Reported measurements

Fe0.015Ti0.985 by measurement -> superconducting temperature 2.8 K
Nb3Be2 (tetragonal) by measurement -> superconducting temperature 2.3 K
NbN0.93 by measurement -> superconducting temperature 15.9 K
Nb55Rh45 (amorphous) by measurement -> superconducting temperature 4.75 K
TlCa2Ba2Cu3O9 (1223) by measurement -> superconducting temperature 120 K
Ti0.9Nb0.1 (nominal composition) by measurement -> superconducting temperature 5 K
Mo (bulk, at one atmosphere) by measurement -> superconducting temperature 0.92 K
Y2Ba4Cu7O15 (Y-247, optimum value) by measurement -> superconducting temperature 95 K